Laboratory data

By experiment, one obtains for CaCl2 (2p3/2, for Ca) a core-level binding energy of 348.1 eV.
By experiment, one obtains for Pt50Pd50 (3d5/2, for Pd) a core-level binding energy of 334.6 eV.
By experiment, one obtains for Na2TeO4 (4p, for Te) a core-level binding energy of 113 eV.
Measurements on Sm(IO3)3 (3d5/2, for Sm) yield a core-level binding energy of 1086.4 eV.
Measurements on AlF3 (2p, for Al) yield a core-level binding energy of 76.5 eV.
Measurements on Sn (3d, for Sn) yield a core-level binding energy of 484.87 eV.
Measurements on Sb2O3 (3d5/2, for Sb) yield a core-level binding energy of 529.6 eV.
By experiment, one obtains for Yb2(WO4)3 (4f, ionization energy from vacuum level, lower-energy peak, for Yb) a core-level binding energy of 15.1 eV.
Measurements on GaAs (3d, relative to valence band maximum, bulk, for Ga) yield a core-level binding energy of 18.75 eV.
By experiment, one obtains for Ta2O5 (film, 1s, for O) a core-level binding energy of 531 eV.
By experiment, one obtains for CsBr (4d3/2, for Cs) a core-level binding energy of 77.2 eV.
Measurements on ZnFe2O4 (1s, lattice oxygen, for O) yield a core-level binding energy of 529.9 eV.
Measurements on Lu (4d3/2, for Lu) yield a core-level binding energy of 206.1 eV.
By experiment, one obtains for CuO (Cu 2p3/2, for Cu) a core-level binding energy of 933.7 eV.
By experiment, one obtains for K2Pt(CN)4Br0.30(H2O)3.2 (4f5/2, Pt2+ component, for Pt, 153 K) a core-level binding energy of 76.07 eV.
Measurements on CaCO3 (powder, calcite, 2p3/2, iron-stained marble, C 1s at 285.0 eV, for Ca) yield a core-level binding energy of 347.9 eV.
By experiment, one obtains for (NH4)2U2O7 (4f7/2, for U) a core-level binding energy of 384.1 eV.
By experiment, one obtains for NiO (film, 2p3/2, main peak, Ni(II), for Ni) a core-level binding energy of 854 eV.
Measurements on LiI (4d5/2, for I) yield a core-level binding energy of 49.2 eV.
By experiment, one obtains for PdO (3d5/2, for Pd) a core-level binding energy of 337 eV.
By experiment, one obtains for HgS (black, 2p1/2, ref Au 4f7/2 84.0 eV, for S) a core-level binding energy of 162.9 eV.
By experiment, one obtains for CuCl2 (2p1/2 main line, referenced to C 1s at 285.6 eV, for Cu) a core-level binding energy of 955.7 eV.
Measurements on TiN (film, N 1s, fitted component of mixed oxynitrided surface layer, for N) yield a core-level binding energy of 396.98 eV.
Measurements on Sb2O5 (3d5/2, for Sb) yield a core-level binding energy of 530 eV.
By experiment, one obtains for SrMn0.98Ni0.02O3 (P63/mmc, powder, hexagonal, 2p3/2, Mn3+ component, for Mn) a core-level binding energy of 642.3 eV.
Measurements on Zn(OH)2 (O 1s, for O) yield a core-level binding energy of 532 eV.
By experiment, one obtains for CuMoO4 (2p3/2, for Cu) a core-level binding energy of 934.5 eV.
By experiment, one obtains for Au (5s, for Au) a core-level binding energy of 110 eV.
By experiment, one obtains for Cu3AsS4 (Pmn21, enargite, As 3d3/2, higher-energy of two fitted components, natural mineral surface, for As) a core-level binding energy of 44 eV.
Measurements on Fe (2s, relative to Fermi level, for Fe) yield a core-level binding energy of 844.6 eV.
By experiment, one obtains for SiC (2p, for Si) a core-level binding energy of 100.4 eV.
By experiment, one obtains for Co3O4 (2p3/2, for Co) a core-level binding energy of 780 eV.